Values from experiment

compound & method & activation energy of diffusion [kJ/mol] \\
\hline
GaAs (for Cu, 373 to 873 K) & experiment & 50.3 \\
W5Si3 (silicide layer, Si films on W ribbons, for Si, 1273 to 1973 K) & experiment & 340 \\
Si (dilute, for Fe) & experiment & 56 \\
Ni (volume diffusion, 63Ni tracer, for Ni, 1422 to 1663 K) & experiment & 276.1 \\
Mo (chemical diffusion, dilute solute, for C, 2053 to 2243 K) & experiment & 171.7 \\
Cu (for T, 800 to 1100 K) & experiment & 39.2 \\
Ta (bcc, for H) & experiment & 14.5 \\
Fe (Fm-3m, fcc, for Fe) & experiment & 285 \\